KCl (Fm-3m, NaCl structure, 295 K) was studied experimentally, and its bulk modulus equals 18 GPa.
SiO2 (quartz, isothermal) was studied experimentally, and its bulk modulus equals 37 GPa.
K (isothermal, zero pressure) was studied experimentally, and its bulk modulus equals 3.4 GPa.
SiO2 (α-quartz, adiabatic, 298 K) was studied experimentally, and its bulk modulus equals 38 GPa.
As measured, U (orthorhombic, Reuss value from single-crystal elastic constants, 298 K) is found to have a bulk modulus of 111 GPa.
As measured, Sm3Ga5O12 (Ia-3d, garnet, cubic, adiabatic, from single-crystal elastic constants, 293 K) is found to have a bulk modulus of 169 GPa.
As measured, Sn (I41/amd, β (white tin)) is found to have a bulk modulus of 54 GPa.
SrF2 was studied experimentally, and its bulk modulus equals 69 GPa.
Ca0.72Na0.28Al1.72Si2.28O8 (P-1, plagioclase I-1, isothermal, K' fixed at 4) was studied experimentally, and its bulk modulus equals 66 GPa.
Mg2SiO4 (Pnma, forsterite) was studied experimentally, and its bulk modulus equals 128 GPa.
CsPbCl3 (Pm-3m, cubic perovskite, adiabatic, from single-crystal constants, 323 K) was studied experimentally, and its bulk modulus equals 20 GPa.
UAsS was studied experimentally, and its bulk modulus equals 105 GPa.
MgF2 (adiabatic) was studied experimentally, and its bulk modulus equals 102 GPa.
As measured, CaCO3 (calcite, 298 K) is found to have a bulk modulus of 69 GPa.
Na2S (Fm-3m, antifluorite) was studied experimentally, and its bulk modulus equals 49 GPa.
As measured, MnO (isothermal, from adiabatic modulus, 400 K) is found to have a bulk modulus of 144 GPa.
As measured, B is found to have a bulk modulus of 182 GPa.
As measured, AlSb is found to have a bulk modulus of 59 GPa.
KBr (298 K) was studied experimentally, and its bulk modulus equals 14 GPa.
As measured, C70 (R-3m, rhombohedral (rh), 296 K) is found to have a bulk modulus of 8.5 GPa.
As measured, Cu2O is found to have a bulk modulus of 121 GPa.
KI (cubic, from single-crystal elastic constants, 295 K) was studied experimentally, and its bulk modulus equals 12 GPa.
Mg2SiO4 (wadsleyite (β), adiabatic, anhydrous) was studied experimentally, and its bulk modulus equals 171 GPa.
As measured, MgSiO3 (perovskite (orthorhombic), adiabatic, 298 K) is found to have a bulk modulus of 246 GPa.